Experimental results

Measurements on CdTe (film, acceptor, Cu on Cd site, polycrystalline film in CdS/CdTe cell, for Cu) yield a defect level above the valence band of 0.35 eV.